- Pd ((100) face, for CO): heat of adsorption (measured) 153 kJ/mol
- W (physisorption, small fractional coverage, for Kr): heat of adsorption (measured) 18 kJ/mol
- TiO2 ((110) face, approximate average of several data, for H2O): heat of adsorption (measured) 51 kJ/mol
- Pd (step sites, (100) vicinal 8 deg, <100> steps, zero coverage limit, for Xe): heat of adsorption (measured) 41.4 kJ/mol